When Mn (β, cubic A13, phase stable at 727-1095 C, for Mn-Mn) is measured, the bond length is 2.373 Å.